Experiments find that Pb5(SiO4)(VO4)2 (hexagonal, Hill average of single-crystal stiffnesses, 298 K) has a shear modulus of 23 GPa. Experiment gives Sn (I41/amd, β (white tin)) a shear modulus of 20 GPa. Experiments find that Cu (commercially pure wrought copper, C10100-C10300) has a shear modulus of 44 GPa. Experiments find that MnO (Fm-3m, rock salt, Hill average from single-crystal constants, 303 K) has a shear modulus of 69 GPa. Experiments find that CaWO4 (tetragonal, Hill average of single-crystal elastic constants, 293 K) has a shear modulus of 37 GPa. Experiment gives Ni (300 K) a shear modulus of 79 GPa. Experiments find that W (same in all directions, 298 K) has a shear modulus of 151 GPa. Experiments find that Ag (fcc) has a shear modulus of 27 GPa. Experiments find that CsBr (Pm-3m, CsCl structure, Hill average of single-crystal constants, 300 K) has a shear modulus of 8.8 GPa. Experiments find that KMgF3 (Pm-3m, cubic perovskite, Hill average of single-crystal elastic constants, 298 K) has a shear modulus of 49 GPa. Experiment gives Cu3AsS4 (298 K) a shear modulus of 48 GPa. Experiment gives CaMg(CO3)2 (R-3, dolomite) a shear modulus of 52 GPa. Experiment gives Be2B (ceramic) a shear modulus of 123 GPa. Experiment gives Fe (polycrystal, average value) a shear modulus of 80 GPa. Experiment gives Si3N4 (Fd-3m, γ, spinel) a shear modulus of 148 GPa. Experiments find that Hf has a shear modulus of 53 GPa.